Values from experiment

When NiTe (for Ni-Te) is measured, the bond length is 2.6 Å.
When I2 (intramolecular, for I-I) is measured, the bond length is 2.7 Å.
Researchers measured PrCoO3 (Pm-3m, perovskite, for Co-O) and found that its bond length is 1.9 Å.
When Mo17O47 (short metal-metal pair across shared octahedral edge, for Mo-Mo) is measured, the bond length is 2.6 Å.
When In2NiS4 (spinel, for In-S) is measured, the bond length is 2.5 Å.
When V2O3 (metallic phase, shortest V-V pair along hexagonal c, for V-V, along c) is measured, the bond length is 2.7 Å.
When NH4I3 (shorter bond in triiodide anion, for I-I) is measured, the bond length is 2.8 Å.
When CsHgCl3 (perovskite, for Cs-Cl) is measured, the bond length is 3.8 Å.
When NaCrSi2O6 (C2/c, ureyite, mean of octahedral M1 site, synthetic, almost pure, for Cr-O) is measured, the bond length is 2 Å.
When CePt4Ge12 (filled skutterudite, for Pt-Ge) is measured, the bond length is 2.5 Å.
Researchers measured YB12 (Fm-3m, cubic D2f, for B-B) and found that its bond length is 1.8 Å.
Researchers measured TaC (Fm-3m, NaCl type, for Ta-C) and found that its bond length is 2.2 Å.
Researchers measured Tl0.5Pb0.5Sr2CuO5 (P4/mmm, tetragonal 1201, for Cu-O) and found that its bond length is 1.9 Å.
Researchers measured CaPO3F(H2O)2 (one of three inequivalent P-O bonds, for P-O) and found that its bond length is 1.5 Å.
Researchers measured KZnF3 (Pm-3m, perovskite, for Zn-F) and found that its bond length is 2 Å.
When UB4 (P4/mbm, UB4 type, for U-B) is measured, the bond length is 2.7 Å.
When ZrOS (P213, for Zr-O) is measured, the bond length is 2.1 Å.
When Y0.8Pr0.2Ba2Cu3O7 (orthorhombic, Cu(2)-O(2) bond, for Cu-O) is measured, the bond length is 1.9 Å.
Researchers measured RbBr (Fm-3m, NaCl type, for Rb-Br) and found that its bond length is 3.4 Å.
When Bi2Te3 (R-3m, tellurobismutite, to outer anion sheet, for Bi-Te) is measured, the bond length is 3.1 Å.
Researchers measured Na3Hg2 (within square Hg4 units, for Hg-Hg) and found that its bond length is 3 Å.
Researchers measured La0.97Ce0.03FeO3 (orthorhombic perovskite, Fe-O1 bond, for Fe-O) and found that its bond length is 2 Å.
Researchers measured Co (for Co-Co) and found that its bond length is 2.5 Å.
Researchers measured U(Ni0.1Cu0.9)2Ge2 (I4/mmm, ThCr2Si2 type, for U-(Ni,Cu)) and found that its bond length is 3.2 Å.
When SeOF2NbF5 (Pnma, orthorhombic, for Nb-O) is measured, the bond length is 2.1 Å.
Researchers measured Na2SO3 (P-3, for Na-O) and found that its bond length is 2.5 Å.
When SbI3 (for Sb-I) is measured, the bond length is 2.9 Å.
When SrF2 (CaF2 type, for Sr-F) is measured, the bond length is 2.5 Å.
When NiSSb (P213, ullmannite, for Ni-S) is measured, the bond length is 2.4 Å.
When BaCu2P4 (Fddd, for P-P) is measured, the bond length is 2.2 Å.
When VOSO4 (P4/n, powder, α, four equatorial V-O(2), for V-O) is measured, the bond length is 2 Å.
Researchers measured Ir (for Ir-Ir, 298 K) and found that its bond length is 2.7 Å.